Experimental results

Task: give the experimental result for GaN (unstrained, undoped, free-exciton photoluminescence, 300 K).
Answer: band gap 3.45 eV

Q: What band gap has been measured for ZnS (host lattice of activated phosphor)?
A: 3.8 eV.